formula & method & Young's modulus [GPa] \\
\hline
CdS & experiment & 42 \\
TiN (Fm-3m, rock-salt) & experiment & 466 \\
BaTiO3 (ceramic, poled, Y33 at constant field, along c, 298 K) & experiment & 112 \\
SiC (ceramic, hot-pressed, 298 K) & experiment & 425 \\
Ni (polycrystal, wire hardened by stretching, anisotropic, along wire axis) & experiment & 240 \\
Ca0.75Fe4Sb12 (Im-3, polycrystal, skutterudite, 99% dense, 298 K) & experiment & 121 \\
FeB (orthorhombic) & experiment & 600 \\
Mo (polycrystal, as rolled) & experiment & 317 \\